Values from experiment

Experiment gives SiC (F-43m, 3C (cubic, zinc blende), excitonic gap, exciton binding energy not added) a band gap of 2.39 eV.